{"formula": "TiZn16 (Cmcm, X-ray density)", "source": "measured", "density [g/cm³]": 6.99}
{"formula": "Cu(UO2)2(PO4)2(H2O)8 (metatorbernite)", "source": "measured", "density [g/cm³]": 3.6}
{"formula": "SrI2(H2O)6 (298 K)", "source": "measured", "density [g/cm³]": 2.672}
{"formula": "Mg (polycrystal, 293 K)", "source": "measured", "density [g/cm³]": 1.74}
{"formula": "S (octahedral (orthorhombic), 273 K)", "source": "measured", "density [g/cm³]": 2.07}
{"formula": "PbSO4 (anglesite)", "source": "measured", "density [g/cm³]": 6.35}
{"formula": "NiCl2", "source": "measured", "density [g/cm³]": 3.6}
{"formula": "SrZnSnSe4 (orthorhombic)", "source": "measured", "density [g/cm³]": 5.009}